Measured properties

## Cr (at 579 nm, bcc)
Experimental results
refractive index: 2.97

## Cu(UO2)2(AsO4)2(H2O)12 (at 589 nm, zeunerite, along c)
Experimental results
refractive index: 1.582

## NaFe3Al6Si6B3O30F (at 589 nm, buergerite, in the basal plane)
Experimental results
refractive index: 1.735

## ZnCl2
Experimental results
refractive index: 1.69